Task: give the experimental result for AgAlSe2 (I-42d, chalcopyrite).
Answer: band gap 2.55 eV

Q: What band gap has been measured for AlSb (indirect, approximate absorption edge, optical absorption)?
A: 1.6 eV.

Q: What band gap has been measured for Se (gray (trigonal), optical absorption, 300 K)?
A: 1.8 eV.

Task: give the experimental result for YTiO3 (Mott insulator, optical reflectivity).
Answer: band gap 1.0 eV